Experimental results

| composition | unit cell, experimental |
|---|---|
| Cu2ZnSiTe4 (tetragonal) | a = 5.972 Å |
| DyPdGa2 (MgCuAl2 type) | a = 4.397 Å, b = 10.099 Å, c = 6.6 Å |
| CdPdF4 (Pa-3, CaF2 variant) | a = 5.403 Å |
| La10S14O (I41/acd, β) | a = 15.365 Å, c = 20.384 Å |
| PbNd3Nb6Cl15O6 (powder, cubic) | a = 14.135 Å |
| Au2Al (oP30, low-temperature) | a = 8.801 Å, b = 16.772 Å, c = 3.219 Å |
| NbO (298 K) | a = 4.211 Å |
| CuGa0.25In0.75S0.5Se1.5 (film, chalcopyrite, sphalerite subcell, spray-pyrolysed) | a = 5.71 Å |
| Na2ZrSi3O9(H2O)2 (gaidonnayite) | a = 11.74 Å, b = 12.82 Å, c = 6.691 Å |
| Mg0.5Ti2(PO4)3 (R-3c, NASICON type, 298 K) | a = 8.49 Å |
| GdCl3 (hexagonal) | a = 7.363 Å, c = 4.105 Å |
| YFe11Ti (I4/mmm, ThMn12 type) | a = 8.51 Å, c = 4.78 Å |
| Ca10Br2(PO4)6 (apatite) | a = 9.714 Å, c = 6.759 Å |
| Mo6Co7 (rhombohedral) | c = 25.65 Å |
| YSr2Cu2.7Fe0.3O7 (powder, tetragonal 1-2-3, oxygen content not determined, nominal O7) | a = 3.812 Å, c = 11.419 Å |
| C60 (fcc fullerite) | a = 14.17 Å |